{"formula": "Ti5Si3 (P63/mcm, hexagonal)", "source": "lab-measured", "density [g/cm³]": 4.3}
{"formula": "Pb6Al(BO3)2OF7 (Cmce, X-ray density)", "source": "lab-measured", "density [g/cm³]": 7.5}
{"formula": "SiO2 (β2-tridymite (high), high-temperature phase)", "source": "lab-measured", "density [g/cm³]": 2.2}
{"formula": "TlReO4", "source": "lab-measured", "density [g/cm³]": 6.9}
{"formula": "Pb5(AsO4)3Cl (mimetesite, specific gravity)", "source": "lab-measured", "density [g/cm³]": 7.3}
{"formula": "Pb3O4 (tetragonal, 298 K)", "source": "lab-measured", "density [g/cm³]": 8.9}
{"formula": "Na2EuSiSe4 (trigonal, calculated from X-ray cell)", "source": "lab-measured", "density [g/cm³]": 4.4}
{"formula": "NaAl3(PO4)2(OH)4 (brazilianite, specific gravity)", "source": "lab-measured", "density [g/cm³]": 2.9}